Na4SiO4 (at 589 nm, hexagonal) was studied experimentally, and its refractive index equals 1.53.
RbAuCl4 (at 589 nm, middle principal value) was studied experimentally, and its refractive index equals 1.758.